Experimental results

Researchers measured FeBr2 (P-3m1, CdI2 type, for Fe-Br) and found that its bond length is 2.64 Å.
Researchers measured VCl2 (for V-Cl) and found that its bond length is 2.54 Å.
Researchers measured Am (hexagonal, for Am-Am, 298 K) and found that its bond length is 3.451 Å.
When CuO (mean metal-oxygen distance in coordination shell, for Cu-O) is measured, the bond length is 1.95 Å.
When Li2Si (C2/m, for Si-Si) is measured, the bond length is 2.37 Å.
Researchers measured Gd33Fe67 (amorphous, for Gd-Fe) and found that its bond length is 3.04 Å.
Researchers measured SrS (Fm-3m, NaCl type (B1), for Sr-S) and found that its bond length is 3.012 Å.
When LaCo2B2 (I4/mmm, for Co-B) is measured, the bond length is 2 Å.